Experimental results

Q: What melting point has been measured for Bi2O3 (δ (cubic))?
A: 824 °C.

Q: What melting point has been measured for RuTi (Pm-3m, CsCl type)?
A: 2120 °C.

Q: What melting point has been measured for CrSi2 (P6222, C40)?
A: 1550 °C.

Task: give the experimental result for FeAl (Pm-3m, B2).
Answer: melting point 1255 °C

Q: What melting point has been measured for LaAu3?
A: 1204 °C.

Task: give the experimental result for YbCl3.
Answer: melting point 854 °C

Q: What melting point has been measured for CsI (Tl-doped scintillator)?
A: 620 °C.

Q: What melting point has been measured for Co(NO)2Br?
A: 116 °C.

Task: give the experimental result for SiO2 (high tridymite (β2), metastable, without inversion to cristobalite).
Answer: melting point 1670 °C

Q: What melting point has been measured for Ti3O (hcp α-Ti(O) solid solution, approximate, melting maximum at 25 at% O)?
A: 1900 °C.

Q: What melting point has been measured for ZrC?
A: 3570 °C.

Task: give the experimental result for As (rhombohedral, under pressure, above the 616 C boiling point).
Answer: melting point 817 °C

Q: What melting point has been measured for Pt0.826Rh0.174 (10 wt% Rh)?
A: 1850 °C.

Q: What melting point has been measured for TiC (Fm-3m, B1 (NaCl), MC_x)?
A: 3067 °C.

Q: What melting point has been measured for CsIO3?
A: 565 °C.

Task: give the experimental result for TiCl2.
Answer: melting point 1030 °C